{"formula": "V2TiO5 (at 470 nm, berdesinskiite, lower value of bireflectance pair)", "source": "measured", "reflectance [%]": 18.1}
{"formula": "CoO (at 26600 nm, reststrahlen peak maximum, 298 K)", "source": "measured", "reflectance [%]": 80}
{"formula": "Ni (at 200 nm)", "source": "measured", "reflectance [%]": 45}
{"formula": "Fe (at 250 nm)", "source": "measured", "reflectance [%]": 38}
{"formula": "Cu2S (Aem2, chalcocite, orthorhombic, green light, mean value)", "source": "measured", "reflectance [%]": 30}
{"formula": "Cu (film, at 220 nm, freshly evaporated mirror coating, normal incidence)", "source": "measured", "reflectance [%]": 40.4}
{"formula": "Pb13CuSb7S24 (Pmn21, at 700 nm, R2 of bireflectance pair, polished section)", "source": "measured", "reflectance [%]": 40.2}
{"formula": "Au (at 600 nm, bulk sample, 298 K)", "source": "measured", "reflectance [%]": 92.9}
{"formula": "Ag3AuTe2 (I4132, at 540 nm, petzite)", "source": "measured", "reflectance [%]": 38.2}
{"formula": "Ni (at 8000 nm, polished, near-normal incidence)", "source": "measured", "reflectance [%]": 96}
{"formula": "Mo (at 10000 nm, polished, converted from hemispherical illumination, 5° viewing, 298 K)", "source": "measured", "reflectance [%]": 95}
{"formula": "CoAsS (at 470 nm, cobaltite)", "source": "measured", "reflectance [%]": 47}
{"formula": "CuTe (Pmmn, at 640 nm, vulcanite, R2, higher-reflectance polarisation)", "source": "measured", "reflectance [%]": 77.4}
{"formula": "SrSO4 (at 22000 nm, celestine, along c)", "source": "measured", "reflectance [%]": 5.42}
{"formula": "Nb (at 1181 nm)", "source": "measured", "reflectance [%]": 85.7}
{"formula": "NiAs2 (Pnnm, at 580 nm, rammelsbergite, R1, polished section)", "source": "measured", "reflectance [%]": 55.8}